Values from experiment

- Pu (monoclinic): Young's modulus (measured) 96 GPa
- In (300 K): Young's modulus (measured) 12.6 GPa
- Si3N4 (polycrystal): Young's modulus (measured) 324 GPa
- Ni (Fm-3m, fcc): Young's modulus (measured) 204 GPa
- Ta (bcc): Young's modulus (measured) 175 GPa
- MgO (ceramic, pore-free): Young's modulus (measured) 310.9 GPa
- Al6.8Cr6.8Mo6.8Ti6.8Zr6.8N66 (Fm-3m, film, NaCl type fcc): Young's modulus (measured) 236 GPa
- SiC (reinforcement particles): Young's modulus (measured) 480 GPa